Measured properties

I was studied experimentally, and its thermal conductivity equals 0.43 W/(m K).

Si (crystalline, natural isotopic composition) was studied experimentally, and its thermal conductivity equals 130 W/(m K).

Ti (polycrystal, commercially pure, 198 K) was studied experimentally, and its thermal conductivity equals 21 W/(m K).

Al2O3 (approximate) was studied experimentally, and its thermal conductivity equals 25 W/(m K).

As measured, HfC is found to have a thermal conductivity of 22 W/(m K).

As measured, MgO (295 K) is found to have a thermal conductivity of 61 W/(m K).

Ag (300 K) was studied experimentally, and its thermal conductivity equals 429 W/(m K).

As measured, MoSi2 (1148 K) is found to have a thermal conductivity of 19 W/(m K).

As measured, PbTe (polycrystal, 6.1e+18 carriers per cm³, total, p-type, Ag-doped, spark plasma sintered, 100 nm to 1 um grains, 95% dense, 298 K) is found to have a thermal conductivity of 2.7 W/(m K).

Bi2Te3 (ceramic, doped thermoelectric material, sintered, 300 K) was studied experimentally, and its thermal conductivity equals 2 W/(m K).

Al2O3 (ceramic, 99% purity, 298 K) was studied experimentally, and its thermal conductivity equals 25 W/(m K).

As measured, Bi (trigonal, 291 K) is found to have a thermal conductivity of 8.1 W/(m K).

NH4Cl (solid, sample pressed at 8000 atm, 273 K) was studied experimentally, and its thermal conductivity equals 2.5 W/(m K).

AlN (ceramic, sintered) was studied experimentally, and its thermal conductivity equals 125 W/(m K).

Pt (fcc) was studied experimentally, and its thermal conductivity equals 70 W/(m K).

As measured, Be2C (Fm-3m, CaF2 type) is found to have a thermal conductivity of 21 W/(m K).

GeTe (rhombohedral, 300 K) was studied experimentally, and its thermal conductivity equals 8 W/(m K).

InSb (n-type, 773 K) was studied experimentally, and its thermal conductivity equals 7.5 W/(m K).

MgAl2O4 (spinel, 1273 K) was studied experimentally, and its thermal conductivity equals 5.4 W/(m K).

Pt (nominal value, reference material for 273-1273 K) was studied experimentally, and its thermal conductivity equals 73 W/(m K).

MgO (ceramic, brick, density 3500 kg/m3, 273.15 K) was studied experimentally, and its thermal conductivity equals 43 W/(m K).

Pt (polycrystal, 99.8% purity, 373 K) was studied experimentally, and its thermal conductivity equals 73 W/(m K).

Si3N4 (ceramic, dense ceramic) was studied experimentally, and its thermal conductivity equals 30 W/(m K).

NiO (ceramic, corrected to zero porosity, 1073 K) was studied experimentally, and its thermal conductivity equals 4.6 W/(m K).

As measured, B (298 K) is found to have a thermal conductivity of 27 W/(m K).

As measured, Ge (n-type doped substrate, measured beneath a Ge:Mn film, 260 K) is found to have a thermal conductivity of 81 W/(m K).

As measured, LiTaO3 (manufacturer's value) is found to have a thermal conductivity of 4 W/(m K).

As measured, NbB2 (296 K) is found to have a thermal conductivity of 17 W/(m K).

As measured, Al2O3 (ceramic, 99.5% pure, density 3.90 g/cm3, 293 K) is found to have a thermal conductivity of 31 W/(m K).

Nd3S4 (approximate, 300 K) was studied experimentally, and its thermal conductivity equals 2.3 W/(m K).

As measured, Si3N4 (ceramic, β, reaction-bonded, post-sintered, with sintering additives, 298 K) is found to have a thermal conductivity of 142 W/(m K).

Eu (polycrystal, bcc, 700 K) was studied experimentally, and its thermal conductivity equals 10 W/(m K).